{"formula": "ZrC (2366 K)", "source": "experimental", "thermal conductivity [W/(m K)]": 46.7}
{"formula": "B4C (ceramic)", "source": "experimental", "thermal conductivity [W/(m K)]": 25.94}
{"formula": "Fe (commercial ingot iron, 298 K)", "source": "experimental", "thermal conductivity [W/(m K)]": 66}
{"formula": "LiCaAlF6 (colquiriite, Cr3+-doped laser crystal)", "source": "experimental", "thermal conductivity [W/(m K)]": 5.14}
{"formula": "TiC (ceramic, 373 K)", "source": "experimental", "thermal conductivity [W/(m K)]": 25}
{"formula": "TiN (400 K)", "source": "experimental", "thermal conductivity [W/(m K)]": 23.8}
{"formula": "Co (97.1% pure, 293.15 K)", "source": "experimental", "thermal conductivity [W/(m K)]": 69.78}
{"formula": "Pr (273 K)", "source": "experimental", "thermal conductivity [W/(m K)]": 12.8}
{"formula": "Ni (1273 K)", "source": "experimental", "thermal conductivity [W/(m K)]": 78}
{"formula": "MgAl2O4 (Fd-3m, ceramic, spinel)", "source": "experimental", "thermal conductivity [W/(m K)]": 13.4}
{"formula": "Sb (100 K)", "source": "experimental", "thermal conductivity [W/(m K)]": 48}
{"formula": "SiO2 (in the basal plane, 300 K)", "source": "experimental", "thermal conductivity [W/(m K)]": 6.21}
{"formula": "Cu0.71Zn0.29 (113 K)", "source": "experimental", "thermal conductivity [W/(m K)]": 75.7}
{"formula": "Cu6Sn5 (NiAs type)", "source": "experimental", "thermal conductivity [W/(m K)]": 34.1}
{"formula": "TiC0.96 (lattice part, 298 K)", "source": "experimental", "thermal conductivity [W/(m K)]": 7.1}
{"formula": "Sb1.52Bi0.48Te2.91Se0.09 (polycrystal, lattice part, p-type, 0.1 wt% Pb doped, sintered pressed powder, along pressing direction, 298 K)", "source": "experimental", "thermal conductivity [W/(m K)]": 0.915}
{"formula": "AlN (polycrystal, grain boundaries reduced by processing, 298 K)", "source": "experimental", "thermal conductivity [W/(m K)]": 272}
{"formula": "Mn (100 K)", "source": "experimental", "thermal conductivity [W/(m K)]": 5.86}
{"formula": "Ag (at STP)", "source": "experimental", "thermal conductivity [W/(m K)]": 427}
{"formula": "SiO2 (amorphous, fused quartz, 350 K)", "source": "experimental", "thermal conductivity [W/(m K)]": 1.45}
{"formula": "Al2O3 (ceramic, 99.5% alumina)", "source": "experimental", "thermal conductivity [W/(m K)]": 31}
{"formula": "TaSi2 (ceramic, 1755 K)", "source": "experimental", "thermal conductivity [W/(m K)]": 36.3}
{"formula": "Al2O3 (ceramic, 99.8% alumina, commercial grade, 373 K)", "source": "experimental", "thermal conductivity [W/(m K)]": 23}
{"formula": "Zn (pure, redistilled, cast, 103 K)", "source": "experimental", "thermal conductivity [W/(m K)]": 117}